Values from experiment

compound	Schottky barrier for electrons (measured) [eV]
GaAs (4e+15 carriers per cm³, with Au, 300 K)	0.83
SiC (P63mc, 4H, with Ti)	1.27
Si (n-type, no interlayer, with Mg)	0.38
Si (n-type; contact is a silicide of the listed metal, with Er)	0.39
Si (n-type, with Au, 300 K)	0.81
SiC (α, n-type, polycrystalline silicide contact, with Pt2Si)	1.26
GaAs (n-type, with Ti)	0.83
ZnO (MSM photodetector contact, with Ni)	0.613
Si (n-type Si, silicide formed by heat treatment of Pt, with PtSi)	0.85
Si ((111) face, n-type, with Al)	0.62
Si (n-type Si, polycrystalline metal, with Ru)	0.77
Si (n-type, with W)	0.67